Values from experiment

compound	refractive index (measured)
Cs2PdCl4 (at 589 nm, in the basal plane)	1.72
NaAlSi2O6(H2O) (at 589 nm, analcite, single value)	1.49
Mn3O4 (tetragonal, 293 K)	2.46
Mg2Si2O6 (Pbca, at 589 nm, enstatite, least principal value)	1.657